Experimental results

- Pb5Sb4S11 (boulangerite): monoclinic angle β (measured) 100.8 °
- Al13Ru4 (monoclinic m-Al13Ru4): monoclinic angle β (measured) 107.77 °
- LiTa3O8 (powder, M): monoclinic angle β (measured) 91.11 °
- Pb9Sb8S21 (semseyite): monoclinic angle β (measured) 105.87 °
- Ca(NO3)2(H2O)4 (α): monoclinic angle β (measured) 106.22 °
- TeCl3AsF6: monoclinic angle β (measured) 108.27 °
- Na2H2Si4O10(H2O)4 (makatite, synthetic): monoclinic angle β (measured) 90.64 °
- CaMnMg2Fe2(PO4)4(OH)2(H2O)8 (jahnsite): monoclinic angle β (measured) 110.2 °
- LiVO3 (monoclinic): monoclinic angle β (measured) 110.48 °
- Se2S6 (gamma-sulfur type, monoclinic, approximate composition, prepared from S:Se = 6:2): monoclinic angle β (measured) 124.35 °
- Al13Co4 (τ2-Al13Co4): monoclinic angle β (measured) 108 °
- Cs6AlSb3 (monoclinic): monoclinic angle β (measured) 100.95 °
- Na2.7Ca3.4Mg0.2Al9.9Si26.4O72(H2O)24.5 (stilbite): monoclinic angle β (measured) 128.2 °
- CaMgSi2O6 (diopside (clinopyroxene)): monoclinic angle β (measured) 105 °
- Dy4B4O11F2 (Gd4B4O11F2 type): monoclinic angle β (measured) 91.3 °
- Na1.76Ca4Si25.68Al10.32O72(H2O)29.4 (stilbite): monoclinic angle β (measured) 128 °